Reported measurements

composition, source, unit cell
"K2Sr(SO4)2 (R-3m, kalistrontite)", lab-measured, "a = 5.463 Å, c = 20.843 Å"
"Na2SnS3 (α (low-temperature), hexagonal, hexagonal cell, alternative to monoclinic description)", lab-measured, "a = 6.64 Å, c = 39.75 Å"
TiAu2, lab-measured, a = 3.43 Å
"InAlMgO4 (R-3m, (1,1)-type)", lab-measured, c = 25.65 Å
Bi7Ta3O18 (monoclinic), lab-measured, "a = 34.06 Å, b = 7.618 Å, c = 6.647 Å"
"Au (cF4, 298 K)", lab-measured, a = 4.078 Å
"SiO2 (P3221, powder, quartz)", lab-measured, "a = 4.91 Å, c = 5.41 Å"
"LiYO2 (I41/amd, powder, tetragonal, metastable, quenched from above 900 C)", lab-measured, "a = 4.44 Å, c = 10.3 Å"